Measured properties

According to lab measurements, Ba(OH)2(H2O)8 (congruent) has a melting point of 351 K. According to lab measurements, Zn64.2Mg26.4Ho9.4 (icosahedral quasicrystal) has a melting point of 863 K.